{"formula": "NaAlSi2O6 (at 589 nm, jadeite, natural jade, least principal value)", "source": "experimental", "refractive index": 1.66}
{"formula": "Ni (at 443 nm)", "source": "experimental", "refractive index": 1.63}
{"formula": "C (Fd-3m, at 60 nm, diamond)", "source": "experimental", "refractive index": 0.5}
{"formula": "KI (at 589.3 nm, 296 K)", "source": "experimental", "refractive index": 1.6647}